Experimental results

[experimental] MgFeSiO4 (Pnma, powder, olivine, Fe2+ at M2, annealed at 650 C, for Fe, 573 K): quadrupole splitting = 2.6 mm/s
[experimental] Sn3O(OH)2SO4 (for Sn): quadrupole splitting = 2 mm/s
[experimental] FeS2 (Pa-3, pyrite, pyrite in untreated coal, for Fe): quadrupole splitting = 0.59 mm/s
[experimental] KAl3Si3O10(OH)2 (muscovite, Fe3+ impurity, typical value, for Fe, 298 K): quadrupole splitting = 0.72 mm/s
[experimental] Li13Sn5 (first 2d site, for Sn, 298 K): quadrupole splitting = 0.39 mm/s
[experimental] Fe4(Fe(CN)6)3 (Prussian Blue, Fe(III) site, N and water coordinated; hydrated, for Fe, 78 K): quadrupole splitting = 0.57 mm/s
[experimental] KFeF3 (stress-free, for Fe, 77 K): quadrupole splitting = 0.41 mm/s
[experimental] (Fe0.76Mg0.18Mn0.05)3Al2Si3O12 (almandine garnet, Fe2+, natural sample, for Fe): quadrupole splitting = 3.5 mm/s
[experimental] Fe0.887Al0.113OOH (Pnma, powder, goethite, average of distribution, paramagnetic state; sample has ca. 2% hematite, for Fe, 400 K): quadrupole splitting = 0.52 mm/s
[experimental] FeOOH (γ, for Fe, 77 K): quadrupole splitting = 0.55 mm/s
[experimental] Ca2.98Mn0.02Mg0.13Al0.20Ti0.58Fe1.49Si2.60O12 (powder, garnet, Fe3+ at tetrahedral Z site, for Fe, 298 K): quadrupole splitting = 1.2 mm/s
[experimental] Fe3O4 (powder, magnetite, spinel, B site, magnetic sextet, prepared from ferrous sulfate, for Fe): quadrupole splitting = 0.03 mm/s
[experimental] Ca3Fe2(SiO4)3 (andradite, octahedral site, for Fe, 298 K): quadrupole splitting = 0.56 mm/s
[experimental] AlFeF5(H2O)2 (first of two fitted Fe2+ sites, for Fe, 76 K): quadrupole splitting = 3.2 mm/s
[experimental] Fe9(PO4)O8 (Fe(2) octahedral Fe(III), fit model II, for Fe, 292 K): quadrupole splitting = 0.04 mm/s
[experimental] Y2Fe14B (8j1 site, for Fe, 298 K): quadrupole splitting = 0.12 mm/s
[experimental] Na3Fe(SO4)3 (powder, hexagonal, for Fe, 298 K): quadrupole splitting = 0.05 mm/s
[experimental] (Mg0.13Fe0.87)3Si2O5(OH)4 (lizardite, octahedral Fe2+, 52% of area, for Fe, 298 K): quadrupole splitting = 2.2 mm/s
[experimental] Fe0.921C0.079 (martensite, Fe nearest neighbour to tetrahedral C, for Fe, 77 K): quadrupole splitting = 0.06 mm/s
[experimental] KRuO4 (for Ru): quadrupole splitting = 0.37 mm/s
[experimental] Lu2Fe14B (16k1 site, for Fe, 298 K): quadrupole splitting = 0.1 mm/s
[experimental] Sb2O5 (powder, given as e2qQ, negative sign, for Sb, 78 K): quadrupole splitting = 4.3 mm/s
[experimental] Zn0.4Fe2.6O4 (Fd-3m, spinel, octahedral B site, from magnetic pattern, thermally prepared, for Fe): quadrupole splitting = 0.14 mm/s
[experimental] Ca3Fe2(SiO4)3 (Ia-3d, andradite, for Fe, 300 K): quadrupole splitting = 0.6 mm/s